CaMg0.25Al1.5Si1.25O6 (at 589 nm, clinopyroxene, least principal value) | measured | refractive index 1.692